Values from experiment

[measured] O2 (polycrystal, γ, 44 K): transverse speed of sound = 432 m/s
[measured] Bi6Cu2Se3BrO6 (polycrystal): transverse speed of sound = 1776 m/s
[measured] Mg: transverse speed of sound = 3170 m/s
[measured] Ag (from measured elastic properties): transverse speed of sound = 1590 m/s
[measured] LiNbO3 (163° Y-cut, along 163° rotated Y-cut normal): transverse speed of sound = 4440 m/s
[measured] Dy (P63/mmc, hcp): transverse speed of sound = 1720 m/s
[measured] SiO2 (amorphous, vitreous silica): transverse speed of sound = 3750 m/s
[measured] Ni: transverse speed of sound = 3080 m/s
[measured] Ni (unmagnetized, hard, 293 K): transverse speed of sound = 3078 m/s
[measured] Cu (from measured elastic properties): transverse speed of sound = 2260 m/s
[measured] ZnO (P63mc, wurtzite, piezoelectrically stiffened, thickness-shear mode, in the basal plane): transverse speed of sound = 2945 m/s
[measured] In (tetragonal, polarized [001]; from elastic constants, along [100]): transverse speed of sound = 946 m/s
[measured] Fe (soft iron, 293 K): transverse speed of sound = 3224 m/s
[measured] Be (hexagonal, polarised along c, in the basal plane): transverse speed of sound = 9380 m/s
[measured] Ta (293 K): transverse speed of sound = 2036 m/s
[measured] Si (polarised along [001], any propagation direction in (001) plane, along [100]): transverse speed of sound = 5843 m/s